Values from experiment

## Ni12P5 (HT, congruent)
Experimental results
melting point: 1170 °C

## LiYF4 (laser crystal, rare-earth-doped)
Experimental results
melting point: 825 °C

## Rn (Fm-3m, fcc)
Experimental results
melting point: -71 °C

## TiCl2
Experimental results
melting point: 1025 °C